Task: give the experimental result for Au (Drude, interband term separate).
Answer: plasma energy 9 eV

Q: What plasma energy has been measured for Al (film, intraband Drude strength, 552 K)?
A: 13 eV.

Q: What plasma energy has been measured for Cu (Drude model parameter)?
A: 8.8 eV.

Task: give the experimental result for Ag.
Answer: plasma energy 9.6 eV